Experimental results

| compound | magnetic order, measured |
|---|---|
| MnGeO3 (R-3, ilmenite) | antiferromagnetic |
| Fe2O3 (R-3c, hematite, below Morin transition at about 265 K; weakly ferromagnetic above) | antiferromagnetic |
| GdPt2 (Laves phase) | ferromagnetic |
| La4Ba2Cu2O10 (422-phase, tetragonal) | ferromagnetic |
| CaMnO3 (perovskite, G type, 97% of Mn as Mn4+) | antiferromagnetic |
| Mn3Ir (Pm-3m, Cu3Au type, triangular non-collinear) | antiferromagnetic |
| Y(Co0.87Al0.13)2 | ferromagnetic |
| MnS (fcc cation lattice) | antiferromagnetic |
| PrNiO3 (film) | antiferromagnetic |
| Lu2Fe17 (P63/mmc, Th2Ni17 type, antiferromagnetic at higher temperature) | ferromagnetic |
| BiFeO3 (rhombohedrally distorted perovskite) | antiferromagnetic |
| Mn3CuN (antiperovskite, tetragonal) | ferromagnetic |
| Mn0.97Cu0.03Sb (P63/mmc, powder, NiAs type) | ferromagnetic |
| Y2Fe12.6Mn1.4B (P42/mnm, 8 K) | ferromagnetic |
| Fe2F5(H2O)2 (inverse weberite) | ferrimagnetic |
| USnTe | antiferromagnetic |
| Gd0.24Cu0.76 (amorphous, film) | ferromagnetic |
| HCrO2 | antiferromagnetic |
| Mn3Rh (Pm-3m, Cu3Au type, triangular) | antiferromagnetic |
| NiF2 (body-centered tetragonal) | antiferromagnetic |
| Pr0.8Gd0.2B4 (ground state, below a ferromagnetic phase) | antiferromagnetic |
| Pr0.7Ba0.3MnO3 (perovskite, ferromagnetic insulator between 190 and 150 K) | ferromagnetic |
| Pr0.78Gd0.22B4 | antiferromagnetic |
| ErFeO3 (perovskite) | antiferromagnetic |